The band gap is 2.0 eV for CrPS₄ (C2) and 0 eV for IrCr₃.